Experiment gives Ir5Th (D2d) a superconducting temperature of 3.93 K.
Experiment gives La1.8Sr0.2CuO4 (K2NiF4 type, approximate value, x about 0.2) a superconducting temperature of 35 K.